| composition | band gap [eV], measured |
|---|---|
| Ba3(B3O6)2 (β, indirect, optical absorption edge, 298 K) | 6.2 |
| PbTe (Fm-3m, rock salt, low (cryogenic) temperature) | 0.2 |
| InP (cubic, 298 K) | 1.3 |
| Ho2O3 | 5.3 |
| KGaGe1.37Sn0.63Se6 (monoclinic) | 2.0 |
| MnSi1.67 (higher manganese silicide, thermal gap from intrinsic conduction at 700-1000 C, intrinsic electrical conductivity) | 0.6 |
| SnS2 (indirect allowed) | 2.1 |
| Cu2ZnGeS4 (orthorhombic) | 2.1 |
| GaN (film, cubic, EELS in STEM) | 3.1 |
| CdO (indirect) | 0.8 |
| AlAs (F-43m, zincblende, indirect) | 2.3 |
| ZnSnAs2 (chalcopyrite) | 0.7 |